formula, source, Curie temperature [K]
"FePt (P4/mmm, L1_0 (CuAu I type), ordered, approximate)", experimental, 750
"Cu2OSeO3 (P213, ferromagnetic-like transition, ferrimagnetic spin arrangement)", experimental, 58.8
La0.7Sr0.3MnO3, experimental, 354
Co2TiSn, experimental, 359
Y2Ni15, experimental, 119
Nd2Mo2O7 (α-pyrochlore), experimental, 90
CuFe2O4 (ferrimagnetic), experimental, 728
La0.42Nd0.08Ca0.5MnO3 (polycrystal), experimental, 218
Dy0.8Er0.2Al2 (in 19 kOe field), experimental, 61
Eu4P2Se, experimental, 22.5
GdCo2H4 (approximate), experimental, 90
"NdFe12B6 (R-3m, SrNi12B6 type, metastable hexagonal phase)", experimental, 230
CoS2, experimental, 116
Mn0.81PS3K0.38(H2O) (ferrimagnetic hydrated intercalate of MnPS3), experimental, 20
"Fe0.48Rh0.52 (Pm-3m, CsCl (B2), high-temperature ferromagnetic phase, antiferromagnetic below about 350 K)", experimental, 675
Pd0.9865Mn0.0135, experimental, 4.477
"YFe10W2 (I4/mmm, ThMn12 type)", experimental, 500
"Nd0.5Sr0.3Na0.2MnO3 (Pnma, orthorhombic perovskite)", experimental, 275
"MnCr2S4 (Fd-3m, spinel)", experimental, 75
"YNi5 (amorphous, film, sputtered amorphous alloy)", experimental, 27
YFe2, experimental, 550
MnSb (hexagonal), experimental, 587
Mn2SnO4 (spinel), experimental, 58
Fe1.5Cr(CN)6(H2O)7.5 (at 10 G), experimental, 21
EuO, experimental, 69.1
Na0.70MnO2 (approximate), experimental, 60
"BaNi2Al1.46Fe14.54O27 (polycrystal, W-type)", experimental, 720
FeRhCu0.0833, experimental, 486
Zn0.3Mn2.7O4, experimental, 31
"EuS (film, ultrathin, about 1 nm thick, reduced from bulk; approximate)", experimental, 10
LaFe11.5Si1.5, experimental, 195
Gd0.6Dy0.4Co5, experimental, 1000